Values from experiment

- AuZn: melting point (experimental) 760 °C
- Ca3B2O6: melting point (experimental) 1487 °C